| composition | ionisation energy [eV], lab-measured |
|---|---|
| MoTe2 ((0001) face) | 4.9 |